Experimental results

[measured] LiF (78 K): thermal conductivity = 1.3 W/(cm K)
[measured] NH4ClO4 (polycrystal, solid, pressed powder, 2.3% porosity, 323.2 K): thermal conductivity = 0.00469 W/(cm K)